Values from experiment

According to lab measurements, In2S3 has a melting point of 1070 °C.
In the laboratory, AgAlP2Se6 (incongruent) shows a melting point of 588 °C.
In the laboratory, Rb3CrCl6 shows a melting point of 868 °C.
According to lab measurements, NdS2 has a melting point of 1760 °C.
In the laboratory, PtGe2 (incongruent, peritectic) shows a melting point of 855 °C.
According to lab measurements, Pt (rounded to nearest 10 C) has a melting point of 1770 °C.
In the laboratory, PbCl2 shows a melting point of 510 °C.
According to lab measurements, MnF2 (P42/mnm, rutile, approximate) has a melting point of 920 °C.
According to lab measurements, TaC has a melting point of 4000 °C.
According to lab measurements, Mo has a melting point of 2620 °C.
In the laboratory, LiSn2 (incongruent) shows a melting point of 326 °C.
In the laboratory, Sn (white tin, tetragonal) shows a melting point of 232 °C.